formula & method & bulk modulus [GPa] \\
\hline
Ag & experiment & 100 \\
Mg1.75SiH0.5O4 (hydrous wadsleyite, K0' fixed at 4, 298 K) & experiment & 153 \\
Al (fcc, from single-crystal elastic constants) & experiment & 78.2 \\
Mg2SiO4 (Fd-3m, ringwoodite, anhydrous) & experiment & 184 \\
Ne (solid, 0 K) & experiment & 1.1 \\
Si (cubic, from elastic constants, polynomial fit at zero pressure, 298 K) & experiment & 97.6 \\
Tl (measurement temperature between 1 and 300 K) & experiment & 35.9 \\
NaCl (300 K) & experiment & 24 \\
SiO2 (P42/mnm, stishovite, isothermal, 298 K) & experiment & 306 \\
Os (P63/mmc, hcp) & experiment & 395 \\
Mg & experiment & 35.7 \\
Ag & experiment & 99.9 \\
MgCu2 (adiabatic, from single-crystal elastic constants, 400 K) & experiment & 86 \\
Pb & experiment & 40.4 \\
Rb6.15Si46 (clathrate, 298 K) & experiment & 59 \\
SiC & experiment & 240 \\
CdAl2Se4 (tetragonal, chalcopyrite type, 80 K) & experiment & 52.1 \\
Nd & experiment & 32.7 \\
SrF2 (polycrystal, cubic, 293 K) & experiment & 70 \\
ReO3 (rhombohedral) & experiment & 129 \\
Mg1.7Fe0.22SiH0.16O4 (Fd-3m, hydrous ringwoodite, adiabatic, 298 K) & experiment & 177.1 \\
Ag (fcc) & experiment & 98.8 \\
CoO (polycrystal, 298 K) & experiment & 185 \\
Si (Si-34 clathrate) & experiment & 90 \\
GaN (4-coordinate) & experiment & 189 \\
ZnFe2O4 (Fd-3m, franklinite, isothermal, third-order Birch-Murnaghan, K' = 4.6) & experiment & 178 \\
KCl (isothermal, 500 K) & experiment & 14.7 \\
SiO2 (P42/mnm, stishovite, K' fixed at 6, data to 6.1 GPa) & experiment & 313 \\
Zn (P63/mmc, hcp) & experiment & 70 \\
Ge (experimental reference value) & experiment & 77 \\
MoSi2 (I4/mmm, tetragonal, sample density 6.041 g/cm3, about 97% dense) & experiment & 193.5 \\
CaF2 (Pnma, PbCl2 type) & experiment & 74.5 \\